- LaB6 (grown in Al flux): density (measured) 4.68 g/cm³
- Tl2ZrCl6: density (measured) 4.65 g/cm³
- La1.5Er1.5Si1.67Se7 (hexagonal, calculated from X-ray cell): density (measured) 6.0402 g/cm³
- HfC (ceramic, listed as bulk density): density (measured) 12.2 g/cm³